Reported measurements

According to lab measurements, NaI (Fm-3m, NaCl structure) has a pressure derivative of the bulk modulus of 5.58. According to lab measurements, CaMgSi2O6 (diopside, adiabatic, 298 K) has a pressure derivative of the bulk modulus of 4.8. According to lab measurements, LiC60 (P63/mmc, powder, hcp dimer (Li@C60)2, endohedral Li, dimerised C60 cages, 298 K) has a pressure derivative of the bulk modulus of 11.4. According to lab measurements, Si (298 K) has a pressure derivative of the bulk modulus of 4.237. According to lab measurements, Nd (isothermal, 298 K) has a pressure derivative of the bulk modulus of 3.016. According to lab measurements, MgO (polycrystal, isothermal) has a pressure derivative of the bulk modulus of 3.9. In the laboratory, Al2O3 (R-3c, corundum, adiabatic bulk modulus, isothermal pressure derivative) shows a pressure derivative of the bulk modulus of 3.98. In the laboratory, Cu (Fm-3m, fcc) shows a pressure derivative of the bulk modulus of 5.2. According to lab measurements, As2Se3 (amorphous, isothermal derivative of adiabatic modulus, 298 K) has a pressure derivative of the bulk modulus of 8.1. In the laboratory, GaN (4-coordinated) shows a pressure derivative of the bulk modulus of 3. According to lab measurements, HgI2 (hexagonal) has a pressure derivative of the bulk modulus of 7.7. According to lab measurements, Ti (α) has a pressure derivative of the bulk modulus of 3.9.